Measured properties

[lab-measured] ZnSe (cubic, bulk): zone-centre TO phonon = 208 cm⁻¹